## NaI (Fm-3m, NaCl type, 298 K)
Experimental results
elastic constant C11: 30 GPa

## ZnO (hexagonal, 298 K)
Experimental results
elastic constant C11: 210 GPa

## NaCl (Fm-3m, rock salt)
Experimental results
elastic constant C11: 47 GPa

## LiBr (Fm-3m, rocksalt)
Experimental results
elastic constant C11: 39 GPa

## Ni80P20 (amorphous, film, electroless film, transversely isotropic, axis 3 = growth direction, 303 K)
Experimental results
elastic constant C11: 140 GPa

## Cu (adiabatic, 298 K)
Experimental results
elastic constant C11: 168 GPa

## GaSb (cubic)
Experimental results
elastic constant C11: 88 GPa

## Cr (Im-3m, bcc, 298 K)
Experimental results
elastic constant C11: 350 GPa

## TiO2 (P42/mnm, rutile, 293 K)
Experimental results
elastic constant C11: 273 GPa

## FeS2
Experimental results
elastic constant C11: 379 GPa

## Be (hcp, 298 K)
Experimental results
elastic constant C11: 292 GPa

## ZnS (cubic (-43m))
Experimental results
elastic constant C11: 100 GPa